Experimental results

Task: give the experimental result for Y2O3 (includes estimated entropy below lowest measured temperature, 298.15 K).
Answer: standard entropy 23.69 cal/(mol K)

Q: What standard entropy has been measured for (NH4)2SiF6 (hexagonal, 298 K)?
A: 66.98 cal/(mol K).

Q: What standard entropy has been measured for Se (298.15 K)?
A: 10.14 cal/(mol K).

Task: give the experimental result for NaAlSi3O8 (albite, 298 K).
Answer: standard entropy 50.2 cal/(mol K)

Task: give the experimental result for Li2SiO3 (298 K).
Answer: standard entropy 19.08 cal/(mol K)

Task: give the experimental result for K3PO4 (298 K).
Answer: standard entropy 50.6 cal/(mol K)

Task: give the experimental result for Ni (α, 298 K).
Answer: standard entropy 7.137 cal/(mol K)